Measured properties

formula, source, unit cell
"La1.5Ca0.5Co0.97Mn0.03O4 (nominal composition, excess oxygen)", measured, c = 12.366 Å
"Ca6Al2(SO4)3(OH)12(H2O)26 (P31c, ettringite)", measured, c = 21.58 Å
PuF4 (monoclinic), measured, "a = 12.61 Å, b = 10.57 Å, c = 8.28 Å"
HgAl2Se4 (defect chalcopyrite), measured, c = 10.74 Å